composition & method & Vickers hardness [kgf/mm²] \\
\hline
Al2O3 (α) & experiment & 3000 \\